composition	standard entropy (experimental) [cal/(mol K)]
CuSO4 (298.1 K)	25.3
Sr2TiO4 (298.16 K)	38
Co(OH)2 (β, derived from formation enthalpy and solubility free energy, 298 K)	22.3
Sn (α, 298 K)	10.7
AlCl3 (298 K)	26.3
SrCl2(H2O)6 (298 K)	93.4
Mo3Si (298 K)	25.4
Fe(OH)3 (precipitated, 298.15 K)	25.5
MgCl2 (chloromagnesite, 298 K)	21.42
LiClO4 (298 K)	30
Mg3Si2O5(OH)4 (antigorite, 298 K)	53.2
ZnS (F-43m, sphalerite, 298 K)	13.78